Q: What Seebeck coefficient has been measured for Sn (older Pb reference scale, 273 K)?
A: -0.92 μV/K.

Q: What Seebeck coefficient has been measured for Mo (150 K)?
A: 0.94 μV/K.

Task: give the experimental result for Ce2C3 (293 K).
Answer: Seebeck coefficient -2.2 μV/K

Q: What Seebeck coefficient has been measured for Pt (273 K)?
A: -4 μV/K.

Q: What Seebeck coefficient has been measured for Cu2S (3.3e+18 carriers per cm³, p-type, undoped, 300 K)?
A: 327 μV/K.

Task: give the experimental result for Cu3AsSe4 (2.7e+18 carriers per cm³, p-type, 300 K).
Answer: Seebeck coefficient 120 μV/K

Task: give the experimental result for Tl (hexagonal, 273 K).
Answer: Seebeck coefficient 0.8 μV/K

Q: What Seebeck coefficient has been measured for Sb (rhombohedral, along bisectional axis, in the basal plane, 300 K)?
A: 50 μV/K.

Task: give the experimental result for CrB2.
Answer: Seebeck coefficient -0.05 μV/K

Q: What Seebeck coefficient has been measured for Si0.63Ge0.37 (polycrystal, 1.8e+20 carriers per cm³, n-type, P-doped, pressure-sintered and recrystallized, 99.5% dense)?
A: -113 μV/K.

Task: give the experimental result for V (polycrystal, 400 K).
Answer: Seebeck coefficient 1 μV/K

Q: What Seebeck coefficient has been measured for Pb (100 K)?
A: -0.58 μV/K.

Q: What Seebeck coefficient has been measured for Mg2Si0.2Sn0.8 (1.8e+20 carriers per cm³, n-type, Sb-doped (y = 0.015), 298 K)?
A: -136 μV/K.

Task: give the experimental result for K7Si46 (clathrate, 77 K).
Answer: Seebeck coefficient -2 μV/K

Task: give the experimental result for Pb (273 K).
Answer: Seebeck coefficient -0.995 μV/K

Task: give the experimental result for Rh (573.1 K).
Answer: Seebeck coefficient 0.1 μV/K

Q: What Seebeck coefficient has been measured for Pd (300 K)?
A: -10.7 μV/K.

Task: give the experimental result for Au (973 K).
Answer: Seebeck coefficient 3.7 μV/K

Task: give the experimental result for K (300 K).
Answer: Seebeck coefficient -13.7 μV/K

Task: give the experimental result for Bi2S2.91Cl0.09 (Pnma, polycrystal, 2.2e+19 carriers per cm³, orthorhombic Bi2S3 type, n-type, Cl-doped, textured, perpendicular to pressing direction, 298 K).
Answer: Seebeck coefficient -114 μV/K

Q: What Seebeck coefficient has been measured for Pt (1873 K)?
A: -30.6 μV/K.

Task: give the experimental result for Li0.1Mn0.9Se (Fm-3m, ceramic, 2.6e+21 carriers per cm³, NaCl type, p-type, sintered, 300 K).
Answer: Seebeck coefficient 20 μV/K

Task: give the experimental result for Ni0.76Al0.24 (300 K).
Answer: Seebeck coefficient 9.9 μV/K

Task: give the experimental result for LaB6 (ceramic, sintered, 298 K).
Answer: Seebeck coefficient -2.1 μV/K